Values from experiment

- SmTiNbO6 (ceramic, at 4.89 GHz): static permittivity (experimental) 45
- Nd0.5La1.5BaZnO5 (ceramic, microwave frequency): static permittivity (experimental) 20